Cu2FeGeSe4 (tetragonal, calculated from X-ray cell) | experimental | density 5.47 g/cm³
NiO (bunsenite, X-ray density) | experimental | density 6.809 g/cm³